Laboratory data

formula	Seebeck coefficient (experimental) [μV/K]
Ca (500 K)	17.1
NbB2 (298 K)	-3.4
TaC0.98	-11.5
Nb5Ge3 (α)	-3.6
TaC0.74	-19.5
W (700 K)	12.66
Bi (in the basal plane, 373 K)	-55.4
V5Ge3	-3.3
PbSe (Fm-3m, polycrystal, 3e+19 carriers per cm³, rock salt, n-type, 0.2% Cl-doped)	-80
Au (500 K)	2.86
Na (273 K)	-6
InGaZn4O7 (amorphous, film, 1.2e+20 carriers per cm³, n-type, nominal target composition, film Zn content differs, 298 K)	-66